(ZrO2)0.88(Y2O3)0.12 (Fm-3m, fluorite, Hill average from single-crystal constants, elastic, 298 K) by measurement -> Debye temperature 557.3 K